compound & method & shear modulus [GPa] \\
\hline
Na2Al2Si3O10(H2O)2 (natrolite, isotropic aggregate value, 298 K) & experiment & 27.4 \\
Ag (Fm-3m, fcc) & experiment & 26.5 \\
Al2O3 (ceramic, sample density 3.9 g/cm3) & experiment & 160 \\
Ag (single-crystal modulus for specimen axis along the given direction, along [111]) & experiment & 19.32 \\
W (soft) & experiment & 150 \\
Ag (wire, 78 K) & experiment & 31.8 \\
Pb (Voigt average of single-crystal constants) & experiment & 10.1 \\
Na2SO4 (thenardite, isotropic average, 298 K) & experiment & 22.3 \\
Mg2SiO4 (Pnma, polycrystal, α (olivine), 298 K) & experiment & 79.8 \\
CsI (Pm-3m, CsCl type, Hill average of single-crystal elastic constants, 286 K) & experiment & 7.37 \\
NaAlSi2O6 (jadeite, isotropic aggregate value, 298 K) & experiment & 85 \\
CaSO4 (anhydrite) & experiment & 31 \\